| composition | refractive index, lab-measured |
|---|---|
| KAlSi3O8 (C2/m, at 589 nm, monoclinic feldspar (orthoclase), middle principal value) | 1.5226 |